Q: What density has been measured for PbAl2S4 (tetragonal)?
A: 4 g/cm³.

Q: What density has been measured for CeBr3 (undoped)?
A: 5.2 g/cm³.

Task: give the experimental result for B4C (over 99% pure).
Answer: density 2.5 g/cm³

Q: What density has been measured for CoGe2 (face-centered orthorhombic)?
A: 7.5 g/cm³.

Q: What density has been measured for ZrS2 (P-3m1)?
A: 3.8 g/cm³.

Task: give the experimental result for BaBr2 (orthorhombic, 298 K).
Answer: density 4.8 g/cm³

Task: give the experimental result for MgI2(H2O)8 (calculated X-ray density).
Answer: density 2.1 g/cm³

Q: What density has been measured for UO2Cl2(H2O)3 (Pnma)?
A: 3.5 g/cm³.

Task: give the experimental result for CsBH4.
Answer: density 2.4 g/cm³

Task: give the experimental result for Rb2Co(SO4)2(H2O)6 (298 K).
Answer: density 2.6 g/cm³

Task: give the experimental result for Fe3Al2(SiO4)3 (garnet).
Answer: density 4.2 g/cm³

Task: give the experimental result for MnFe2(PO4)2(OH)2(H2O)8 (P-1, laueite, measured specific gravity).
Answer: density 2.5 g/cm³